MgCuSb | experimental | unit cell a = 6.15 Å
WFeSi (P63/mmc, MgZn2 type) | experimental | unit cell a = 4.746 Å, c = 7.63 Å
PbSO3 (orthorhombic) | experimental | unit cell b = 5.485 Å
YBa2(Cu0.995Co0.005)3O7 (polycrystal, orthorhombic 123, oxygen-annealed, nominal oxygen content 7) | experimental | unit cell a = 3.83 Å, b = 3.887 Å, c = 11.662 Å
(NH4)1.25Al11O17.125 (P63/mmc, β-alumina, ion-exchanged) | experimental | unit cell c = 22.88 Å
Mn5Si2 (P41212, low-temperature, Mn5Si2 type) | experimental | unit cell a = 8.91 Å, c = 8.715 Å
Cu2SiS3 (low-temperature form, 298 K) | experimental | unit cell a = 5.29 Å, c = 10.156 Å
Zn5(OH)6(CO3)2 (hydrozincite) | experimental | unit cell a = 13.48 Å, b = 6.32 Å, c = 5.37 Å
BN (cubic (c-BN)) | experimental | unit cell a = 3.615 Å
ThB66 (Fm-3c, YB66 type, sintered two-phase sample) | experimental | unit cell a = 23.46 Å
MgSO4(H2O)4 (leonhardtite, 298 K) | experimental | unit cell a = 5.922 Å, b = 13.604 Å, c = 7.905 Å
HgS (β, cubic) | experimental | unit cell a = 5.85 Å
CdS (F-43m, zincblende, 298 K) | experimental | unit cell a = 5.825 Å
Ta3As (P42/n, Ti3P type) | experimental | unit cell a = 10.301 Å, c = 5.11 Å
AuMg (Pm-3m, CsCl type (B2)) | experimental | unit cell a = 3.266 Å
Li0.96Ni0.52Mn0.52O2 (R-3m, powder, layered R-3m, quenched from 800 C in 5.5% O2) | experimental | unit cell a = 2.898 Å, c = 14.315 Å
InN (P63mc, wurtzite) | experimental | unit cell a = 3.54 Å, c = 5.71 Å
ZrScMo2VO12 (powder, orthorhombic, 298 K) | experimental | unit cell a = 13.166 Å, b = 9.494 Å, c = 9.585 Å
As2O3 (claudetite II) | experimental | unit cell c = 9.11 Å
(Y0.96Tb0.03Eu0.01)2O3 (film, cubic, approximate, [111]-oriented film on quartz) | experimental | unit cell a = 10.664 Å
(SbS)1.195NbS2 (powder, misfit layer, monolayer (Q,H), H (NbS2) subcell of misfit structure) | experimental | unit cell a = 3.321 Å, b = 5.701 Å, c = 11.411 Å
Al2O3 (R-3c, α, rhombohedral) | experimental | unit cell a = 4.757 Å, c = 12.983 Å
NaSn9Pb9SbTe20 (polycrystal, cubic) | experimental | unit cell a = 6.395 Å
Tl2Ba2CaCu2O8 (I4/mmm, O8+delta) | experimental | unit cell a = 3.855 Å, c = 29.318 Å
YB2 (P6/mmm, AlB2 type) | experimental | unit cell a = 3.298 Å
Ni3Ti (η (hexagonal)) | experimental | unit cell a = 5.109 Å, c = 8.299 Å
Mo2C (β, hexagonal) | experimental | unit cell a = 2.994 Å
Tb3Co2Ge4 (B2/m setting, unique axis c) | experimental | unit cell a = 10.692 Å, b = 8.067 Å, c = 4.164 Å
AmI3 (R-3, BiI3 type) | experimental | unit cell a = 7.42 Å, c = 20.55 Å
BaFe8(AsO4)6(OH)8(H2O)14 (barium pharmacosiderite, tetragonal) | experimental | unit cell a = 7.97 Å, c = 8.1 Å
NaClO4 (H0_5 type, 618 K) | experimental | unit cell a = 7.17 Å
Rb2Th(MoO4)3 (monoclinic) | experimental | unit cell a = 18.054 Å, b = 12.472 Å, c = 5.35 Å